Reported measurements

| formula | melting point [°C], measured |
|---|---|
| AgI (α) | 555 |
| NH4NO3 (Pm-3m, G0_8 cubic) | 169.6 |